Laboratory data

Measurements on Pd ((111) face, binding energy relative to free H atoms, sites near steps on stepped surface, for H) yield a heat of adsorption of 64 kcal/mol.
Measurements on C (powder, graphite, graphitized carbon black, zero coverage, for C2H4) yield a heat of adsorption of 4 kcal/mol.
Measurements on Ir ((111) face, binding energy of adsorbate to surface, for H) yield a heat of adsorption of 63 kcal/mol.
By experiment, one obtains for C (graphite, graphitized carbon black, isosteric, zero-coverage limit, for CCl4, 372 to 463 K) a heat of adsorption of 8.3 kcal/mol.
Measurements on C (powder, graphite, graphitized carbon black, isosteric heat, for cis-hex-2-ene) yield a heat of adsorption of 8.9 kcal/mol.
By experiment, one obtains for Fe (film, initial heat, low coverage, evaporated film, for CO2) a heat of adsorption of 68 kcal/mol.
By experiment, one obtains for W (chemisorption, for B) a heat of adsorption of 140 kcal/mol.
By experiment, one obtains for W ((100) face, metal-N bond energy, per N atom relative to free N atoms, for N) a heat of adsorption of 152 kcal/mol.